Tl2SiSe3 is a semiconductor with a band gap of approximately 2.1 eV. The conduction band of SiP2 lies 2.0 eV above its valence band. How wide is the band gap in OsSi2? It's 1.4 eV. Mg2SiO4 is an insulator whose band gap is 8.7 eV. CaSi2 is a metallic conductor, and has no band gap. Cr5Si3 has no band gap: it is a metal.